The gap is 0 eV for Ti₃Co and 0 eV for Ti0.2Ta0.8S2.